Measured properties

When Li0.03Mn0.97Se (Fm-3m, NaCl type, antiferromagnetic at lower temperature) is measured, the Curie temperature is 108 K. Researchers measured Y3Fe4.6Mn0.4O11.6F0.4 (Ia-3d, garnet, ferrimagnetic Néel temperature) and found that its Curie temperature is 505 K. Researchers measured NiCr0.5Fe1.5O4 (ceramic, nanocrystalline) and found that its Curie temperature is 705.32 K. When Gd2.73S4 is measured, the Curie temperature is 28 K. Researchers measured Y1.77Gd1.2Dy0.03Fe5O12 (polycrystal, garnet) and found that its Curie temperature is 560 K. When Y2.54Sm0.46Ga1.17Fe3.83O12 (film, garnet) is measured, the Curie temperature is 400 K. When Fe80B20 (amorphous, as-quenched ribbon) is measured, the Curie temperature is 650 K. When Ge0.983Mn0.017Te (polycrystal, 1.3e+21 carriers per cm³, rhombohedrally distorted NaCl) is measured, the Curie temperature is 6.5 K. Researchers measured (Gd0.95Tb0.05)24Fe76 (amorphous, film) and found that its Curie temperature is 460 K. Researchers measured La0.67Sr0.22Ba0.11Mn0.8Fe0.2O3 (competing ferromagnetic and antiferromagnetic interactions) and found that its Curie temperature is 94 K. When Ga0.92Mn0.08As (cubic) is measured, the Curie temperature is 170 K. Researchers measured MnAl and found that its Curie temperature is 650 K. When FeTiS2 is measured, the Curie temperature is 160 K. When YFe2 (Laves phase, crystalline) is measured, the Curie temperature is 535 K. Researchers measured YFe10Mo2 (I4/mmm, ThMn12 type) and found that its Curie temperature is 350 K. When U3Sb4 is measured, the Curie temperature is 149 K. When NdFe11TiN0.8 (I4/mmm, ThMn12 type) is measured, the Curie temperature is 740 K. Researchers measured FeOOH (δ (feroxyhyte)) and found that its Curie temperature is 455 K. Researchers measured EuO (Fm-3m, rocksalt, approximate value) and found that its Curie temperature is 70 K. Researchers measured LuFe4B (P6/mmm, CeCo4B type) and found that its Curie temperature is 573 K. Researchers measured Mn1.152Sb (P63/mmc, NiAs type) and found that its Curie temperature is 411 K. Researchers measured CeSi1.8 and found that its Curie temperature is 10 K. Researchers measured FeOOH (δ) and found that its Curie temperature is 460 K. When La0.67Ba0.33Mn0.95Ti0.05O3 (film, epitaxial on SrTiO3(001)) is measured, the Curie temperature is 234 K.